Values from experiment

Q: What standard entropy has been measured for MoSe2?
A: 89.08 J/(mol K).